{"formula": "NdB6 (approximate)", "source": "measured", "Néel temperature [K]": 8}
{"formula": "Pr0.5Ca0.5MnO3 (film, epitaxial film on LSAT (011))", "source": "measured", "Néel temperature [K]": 150}
{"formula": "BiFeO3", "source": "measured", "Néel temperature [K]": 640}
{"formula": "PrCu2Ge2", "source": "measured", "Néel temperature [K]": 16}
{"formula": "V2O3 (R-3c, Cr2O3 type)", "source": "measured", "Néel temperature [K]": 173}
{"formula": "Tb (helical to paramagnetic transition)", "source": "measured", "Néel temperature [K]": 229}
{"formula": "NiF2 (tetragonal)", "source": "measured", "Néel temperature [K]": 73}
{"formula": "MnPSe3 (R-3)", "source": "measured", "Néel temperature [K]": 74}
{"formula": "Ca0.5Sr0.5MnO3", "source": "measured", "Néel temperature [K]": 174.5}
{"formula": "CrSb", "source": "measured", "Néel temperature [K]": 725}
{"formula": "Cr (bcc)", "source": "measured", "Néel temperature [K]": 313}
{"formula": "MnF2 (tetragonal)", "source": "measured", "Néel temperature [K]": 67.6}